compound & method & refractive index \\
\hline
AlN (P63mc, wurtzite) & experiment & 2 \\
ZnO (at 633 nm) & experiment & 2 \\
Zn3(Fe(CN)6)2 & experiment & 1.5 \\
AgAsS2 (at 589 nm, biaxial form, greatest principal value) & experiment & 2.6 \\
NH4HCO3 (Pccn, at 589 nm, orthorhombic, least principal value) & experiment & 1.4 \\
Na2CO3(H2O)10 (C2/c, at 589 nm, natron, middle principal value) & experiment & 1.4 \\
Yb2O3 & experiment & 1.9 \\
Si (Fd-3m, at 1550 nm, diamond cubic, 300 K) & experiment & 3.5 \\
Mn7(AsO4)2(OH)8 (P21/c, at 656 nm, allactite, middle principal value) & experiment & 1.8 \\
NaNO3 (at 589 nm, along c) & experiment & 1.3 \\
CdTe (at 826.6 nm) & experiment & 3 \\
Mg5(SiO4)2F2 (P21/c, at 589 nm, chondrodite, synthetic, least principal value) & experiment & 1.6 \\
CaMgSi2O6 (at 589 nm, diopside, greatest principal value, 298 K) & experiment & 1.7 \\
Na4Fe2(OH)2(SO4)4(H2O)3 (at 589 nm, least principal value) & experiment & 1.5 \\
Mn3AsO4(OH)4 (Pnma, at 589 nm, flinkite, least principal value) & experiment & 1.8 \\
H3BO3 (P-1, at 589 nm, sassolite, greatest principal value) & experiment & 1.5 \\
LiNbO3 (R3c, at 650 nm, 0.5 wt% MgO added, along c, 298 K) & experiment & 2.2 \\
PbF2 (powder, orthorhombic, average index) & experiment & 1.8 \\
LiB3O5 (Pna21, at 1064 nm, orthorhombic, middle principal value) & experiment & 1.6 \\
Ca0.59Sr0.41SiO3 (μ, in the basal plane) & experiment & 1.6 \\
TiO2 (P42/mnm, at 671 nm, rutile, natural crystal, relative to air, in the basal plane) & experiment & 2.6 \\
SrVSi2O7 (at 589 nm, haradaite, greatest principal value) & experiment & 1.7 \\
Na2Ti2O3(SiO3)2 (at 589 nm, least principal value) & experiment & 1.9 \\
Ge (at 1878 nm, at the band-gap wavelength, 300 K) & experiment & 4.2 \\